{"formula": "SmFe5Co5Si2 (I4/mmm, ThMn12 type)", "source": "lab-measured", "unit cell": "a = 8.42 Å, c = 4.708 Å"}
{"formula": "BaTiO3 (P63/mmc, hexagonal)", "source": "lab-measured", "unit cell": "a = 5.725 Å, c = 13.967 Å"}
{"formula": "Ti3O5 (monoclinic)", "source": "lab-measured", "unit cell": "a = 9.752 Å, b = 3.802 Å, c = 9.442 Å"}
{"formula": "K2SO4 (arcanite)", "source": "lab-measured", "unit cell": "a = 5.772 Å, b = 10.072 Å, c = 7.483 Å"}
{"formula": "Th6Mn23 (f.c.c.)", "source": "lab-measured", "unit cell": "a = 12.523 Å"}
{"formula": "MoN0.45 (film, cubic, on fused silica, grown at 60 mTorr)", "source": "lab-measured", "unit cell": "a = 4.19 Å"}
{"formula": "Rh2As (β, Co2P type (C23))", "source": "lab-measured", "unit cell": "b = 3.89 Å"}
{"formula": "PuC (Fm-3m, NaCl type, carbon-deficient phase)", "source": "lab-measured", "unit cell": "a = 4.968 Å"}
{"formula": "TlBiTe2 (R-3m, F5_1)", "source": "lab-measured", "unit cell": "a = 4.509 Å, c = 23.13 Å"}
{"formula": "CaB6O10(H2O)5 (gowerite)", "source": "lab-measured", "unit cell": "a = 11.03 Å, b = 16.4 Å"}
{"formula": "Bi2Sr2Ca2Cu3O10 (2223)", "source": "lab-measured", "unit cell": "a = 5.39 Å, b = 5.4 Å, c = 37 Å"}
{"formula": "(ZrO2)0.97(Y2O3)0.03 (powder, tetragonal, annealed at 1500 °C)", "source": "lab-measured", "unit cell": "a = 3.606 Å, c = 5.174 Å"}
{"formula": "YbSe (Fm-3m, NaCl type, 298 K)", "source": "lab-measured", "unit cell": "a = 5.932 Å"}
{"formula": "LiH (rock salt)", "source": "lab-measured", "unit cell": "a = 4.093 Å"}
{"formula": "Ba6Ti17O40", "source": "lab-measured", "unit cell": "a = 9.883 Å, b = 17.08 Å, c = 18.92 Å"}
{"formula": "MgCuAl (P63/mmc, C36)", "source": "lab-measured", "unit cell": "a = 5.1 Å, c = 16.8 Å"}